As measured, InAs0.8P0.2 (polycrystal, melt-grown, 300 K) is found to have a thermal conductivity of 0.15 W/(cm K). As measured, AgGaTe2 (I-42d, chalcopyrite) is found to have a thermal conductivity of 0.0095 W/(cm K). CoSb3 (skutterudite, n-type, undoped, 298 K) was studied experimentally, and its thermal conductivity equals 0.052 W/(cm K). As measured, Ag (purity at least 99.9%, 1000 K) is found to have a thermal conductivity of 3.7 W/(cm K).